Values from experiment

Si3N4 (ceramic, hexagonal) by measurement -> Young's modulus 320 GPa
Pd0.603Ag0.397 (polycrystal) by measurement -> Young's modulus 153 GPa
Al2O3 (R-3c, ceramic, α (corundum)) by measurement -> Young's modulus 366 GPa
SiO2 (amorphous, fibre, along its axis) by measurement -> Young's modulus 72.4 GPa
Cu0.71Zn0.29 (polycrystal, 70-30 brass) by measurement -> Young's modulus 110 GPa
Ni by measurement -> Young's modulus 202 GPa
MgO (ceramic, typical value) by measurement -> Young's modulus 276 GPa
W (bcc, along [100]) by measurement -> Young's modulus 384.6 GPa